Measured properties

AlN (P63mc, wurtzite, shorter of two bond lengths, for Al-N) was studied experimentally, and its bond length equals 1.9 Å.